Laboratory data

AlAs (F-43m, zincblende, 300 K) | experimental | zone-centre TO phonon 363 cm⁻¹
AgBr (Fm-3m, NaCl type) | experimental | zone-centre TO phonon 80 cm⁻¹
ZnTe (F-43m, zincblende, 298 K) | experimental | zone-centre TO phonon 179 cm⁻¹
RbCl (Fm-3m, NaCl type) | experimental | zone-centre TO phonon 120.5 cm⁻¹
SiC (P63mc, 2H, 298 K) | experimental | zone-centre TO phonon 764 cm⁻¹
InN (P63mc, wurtzite, A1) | experimental | zone-centre TO phonon 445 cm⁻¹
RbCl (Fm-3m, film, NaCl structure, 200 K) | experimental | zone-centre TO phonon 121 cm⁻¹
KF (Fm-3m, NaCl structure) | experimental | zone-centre TO phonon 192 cm⁻¹
C (Fd-3m, diamond, 12C isotope) | experimental | zone-centre TO phonon 1332 cm⁻¹
AlN (film, absorption peak, sputtered film on Si) | experimental | zone-centre TO phonon 675 cm⁻¹
ZnO (hexagonal) | experimental | zone-centre TO phonon 414 cm⁻¹
C (Fd-3m, diamond, 300 K) | experimental | zone-centre TO phonon 1332 cm⁻¹
NaBr (Fm-3m, film, NaCl structure, 90 K) | experimental | zone-centre TO phonon 143.5 cm⁻¹
Cd0.5Zn0.5Te (ZnTe-like mode, 300 K) | experimental | zone-centre TO phonon 182.07 cm⁻¹
BaS | experimental | zone-centre TO phonon 150 cm⁻¹
C (Fd-3m, diamond, 13C-substituted diamond, not natural carbon; first-order Raman line) | experimental | zone-centre TO phonon 1282 cm⁻¹
Sn (Fd-3m, diamond, top of optical band, 90 K) | experimental | zone-centre TO phonon 200 cm⁻¹
TlCl | experimental | zone-centre TO phonon 62.8 cm⁻¹
GaN (F-43m, film, zincblende, low temperature, on GaAs(001), zero-pressure value from fit) | experimental | zone-centre TO phonon 553 cm⁻¹
Si | experimental | zone-centre TO phonon 525 cm⁻¹
GaAs (ZnS structure, 4 K) | experimental | zone-centre TO phonon 273 cm⁻¹
AlN (E1, 298 K) | experimental | zone-centre TO phonon 673 cm⁻¹
ZnSe | experimental | zone-centre TO phonon 207 cm⁻¹
AlN (P63mc, wurtzite, E1) | experimental | zone-centre TO phonon 671 cm⁻¹
InP (300 K) | experimental | zone-centre TO phonon 304 cm⁻¹
GaAs (F-43m, zincblende, semi-insulating, 298 K) | experimental | zone-centre TO phonon 268.2 cm⁻¹
Si (Fd-3m, diamond) | experimental | zone-centre TO phonon 519.5 cm⁻¹
GaAs (80 K) | experimental | zone-centre TO phonon 271 cm⁻¹
CuI (zincblende, k = 0) | experimental | zone-centre TO phonon 126 cm⁻¹
Sr0.27Ba0.73F2 (Fm-3m, fluorite) | experimental | zone-centre TO phonon 195 cm⁻¹
CaF2 (Fm-3m, fluorite, 298 K) | experimental | zone-centre TO phonon 266 cm⁻¹
Pb0.934Sr0.066Se (film, PbSe-like mode) | experimental | zone-centre TO phonon 48 cm⁻¹